| composition | density [g/cm³], experimental |
|---|---|
| K2Ca2Mg(SO4)4(H2O)2 (polyhalite, specific gravity of mineral) | 2.78 |
| YB6 | 3.7 |
| Nb2O5 | 4.7 |
| Ca3Al2O6(H2O)6 (isometric) | 2.52 |
| Ca2Al(OH)6NO3(H2O)2 (nitroaluminate AFm) | 2.07 |
| CO2 (solid, solid CO2, low temperature) | 1.6 |
| Na2SO4 (thenardite) | 2.698 |
| YbOBr | 7.504 |
| Ca2(Al2SiO6)(OH)2 (I-43m, bicchulite, X-ray density) | 2.818 |
| Pu (monoclinic, 298 K) | 19.84 |
| Tm (293 K) | 9.319 |
| NbO (fcc) | 7.26 |
| Cu (hard drawn, 298 K) | 8.89 |
| NaNbO3 | 4.55 |
| Ni56Pd24P20 (amorphous) | 9.05 |
| CuO (melaconite, specific gravity of natural mineral) | 6.5 |